Researchers measured Sn (gray, 288.1 K) and found that its heat capacity is 5.91 cal/(mol K). When ZrSiO4 (zircon, 298 K) is measured, the heat capacity is 23.53 cal/(mol K). Researchers measured CoSO4(H2O)7 (mean over range, 288 to 303 K) and found that its heat capacity is 96.4 cal/(mol K). When NaOH (298 K) is measured, the heat capacity is 14.3 cal/(mol K). When U (α, 298 K) is measured, the heat capacity is 6.609 cal/(mol K). When K2O2 (298 K) is measured, the heat capacity is 22.91 cal/(mol K). Researchers measured CsF (298 K) and found that its heat capacity is 12.21 cal/(mol K). Researchers measured HgI2 (α, constant Cp given for whole range, 298 to 403 K) and found that its heat capacity is 18.5 cal/(mol K). When Mg(OH)2 (brucite, 300 K) is measured, the heat capacity is 18.43 cal/(mol K). When Ca2Si3O8(H2O)2.5 (298 K) is measured, the heat capacity is 70.55 cal/(mol K). Researchers measured Si (298 K) and found that its heat capacity is 5 cal/(mol K). When PdO (291 K) is measured, the heat capacity is 7.44 cal/(mol K). When Gd(NO3)3(H2O)6 (298 K) is measured, the heat capacity is 106.2 cal/(mol K). When Hf (α, hexagonal, 298.15 K) is measured, the heat capacity is 6.15 cal/(mol K). Researchers measured AlSb (273.15 K) and found that its heat capacity is 10.92 cal/(mol K). Researchers measured Cr3C2 (293 K) and found that its heat capacity is 23.38 cal/(mol K).